Laboratory data

[experimental] Mn0.60Rh0.40 (for Mn): effective paramagnetic moment = 2.6 μB
[experimental] FeF2 (for Fe): effective paramagnetic moment = 5.57 μB
[experimental] Eu2O3 (apparent moment at room temperature, for Eu, 298 K): effective paramagnetic moment = 3.64 μB
[experimental] YbNiB4 (for Yb, along c): effective paramagnetic moment = 4.64 μB
[experimental] PuRh3 (Curie-Weiss fit with constant term, for Pu): effective paramagnetic moment = 1 μB
[experimental] CuSO4(H2O)5 (for Cu, along parallel to tetragonal axis of Cu octahedron): effective paramagnetic moment = 2.13 μB
[experimental] UN (for U, 85 to 300 K): effective paramagnetic moment = 3.08 μB
[experimental] Pb0.98Mn0.02Se (Curie-Weiss fit 300-650 K, for Mn): effective paramagnetic moment = 6 μB
[experimental] ReCl5 (for Re): effective paramagnetic moment = 2.3 μB
[experimental] FeS (P63/mmc, NiAs type, for Fe): effective paramagnetic moment = 5.25 μB
[experimental] EuPb3 (Pm-3m, AuCu3 type, for Eu): effective paramagnetic moment = 7.5 μB
[experimental] Ce0.6Pr0.4Al2 (average over both rare-earth atoms): effective paramagnetic moment = 2.92 μB
[experimental] TbP (Fm-3m, for Tb): effective paramagnetic moment = 9.2 μB
[experimental] LuMnO3 (P63cm, hexagonal, for Mn): effective paramagnetic moment = 5.2 μB
[experimental] TbFe4P12 (Im-3, filled skutterudite, for Tb): effective paramagnetic moment = 9.48 μB
[experimental] MnO2 (from room-temperature susceptibility, not a Curie-Weiss fit, for Mn, 298 K): effective paramagnetic moment = 3.8 μB
[experimental] Co (approximate, from well above Curie temperature, for Co): effective paramagnetic moment = 3.1 μB
[experimental] USn3 (for U): effective paramagnetic moment = 2.5 μB
[experimental] MnAs0.9P0.1 (P63/mmc, NiAs type, high-spin state, above transition to NiAs type, for Mn): effective paramagnetic moment = 4.87 μB
[experimental] Ba2CoF6 (Curie-Weiss, for Co): effective paramagnetic moment = 5.22 μB
[experimental] LaSrFe0.2Ni0.8O4 (powder, K2NiF4 type, average over Fe and Ni, fit above 300 K): effective paramagnetic moment = 3.71 μB
[experimental] NiSO4(H2O)6 (for Ni): effective paramagnetic moment = 3.2 μB
[experimental] Sn0.9911Mn0.0089Te (Fm-3m, 1e+21 carriers per cm³, NaCl type, p-type, Sn-rich solid solution, for Mn): effective paramagnetic moment = 5.84 μB
[experimental] YbPdSb (F-43m, MgAgAs type, for Yb): effective paramagnetic moment = 4.39 μB
[experimental] MoCl4 (α, for Mo, 298 K): effective paramagnetic moment = 0.85 μB
[experimental] Zr0.9Hf0.1Zn2: effective paramagnetic moment = 1.27 μB
[experimental] IrF5 (for Ir, 296 K): effective paramagnetic moment = 1.31 μB
[experimental] UBe13 (Fm-3c, NaZn13 type, one of two Curie-Weiss regions, break at 200 K, for U): effective paramagnetic moment = 3.16 μB
[experimental] YCo3AlB (for Co): effective paramagnetic moment = 1.5 μB
[experimental] Eu2(SO4)3 (temperature-dependent effective moment at T, not Curie-Weiss fit, for Eu, 293 K): effective paramagnetic moment = 3.53 μB
[experimental] (NH4)3Cr(OH)6Mo6O18(H2O)7 (P-1, for Cr, 304 K): effective paramagnetic moment = 4 μB
[experimental] Cr2Se3 (ceramic, for Cr): effective paramagnetic moment = 3.8 μB